Values from experiment

In the laboratory, GeBi4Te7 (electrical resistivity) shows a band gap of 0.21 eV.
In the laboratory, AgInS2 shows a band gap of 1.9 eV.
According to lab measurements, AlAs (indirect, X-point, 300 K) has a band gap of 2.15 eV.
In the laboratory, In2Te3 (β, 298 K) shows a band gap of 1.0 eV.
In the laboratory, PbWO4 (I41/a, scheelite) shows a band gap of 3.9 eV.
According to lab measurements, SiC (P63mc, 6H, 298 K) has a band gap of 3.05 eV.
In the laboratory, AgCl (indirect) shows a band gap of 3.2 eV.
According to lab measurements, MgTe has a band gap of 3.6 eV.
According to lab measurements, In0.5Ga0.5P (direct, 13 K) has a band gap of 1.99 eV.
According to lab measurements, SiC (cubic, 298 K) has a band gap of 2.2 eV.
In the laboratory, EuS (Fm-3m, NaCl type, approximate) shows a band gap of 1.5 eV.
According to lab measurements, Zn5In2S8 (hexagonal) has a band gap of 2.84 eV.
According to lab measurements, BaAl2O4 (approximate) has a band gap of 5.8 eV.
According to lab measurements, Si (indirect) has a band gap of 1.13 eV.
In the laboratory, TlBr (Pm-3m, CsCl type, approximate) shows a band gap of 2.7 eV.
In the laboratory, BiOBr (P4/nmm, matlockite (PbFCl) type) shows a band gap of 2.7 eV.